Measured properties

| composition | monoclinic angle β [°], measured |
|---|---|
| CsV3(H2O)2(B2P4O16(OH)4) (monoclinic) | 110.67 |
| Mg6Si4O10(OH)8 (antigorite) | 91.4 |